Nb3Pt is a metal, with no bandgap.

PtCo is a metal (E_g = 0 eV).